Experimental results

According to lab measurements, Pb (chemically pure) has a Poisson's ratio of 0.44.
According to lab measurements, Fe (α, isotropic solid, 298 K) has a Poisson's ratio of 0.29.
According to lab measurements, CaF2 (Fm-3m, fluorite) has a Poisson's ratio of 0.26.
According to lab measurements, Co0.95Pd0.05Te0.05Sb3 (polycrystal, skutterudite) has a Poisson's ratio of 0.23.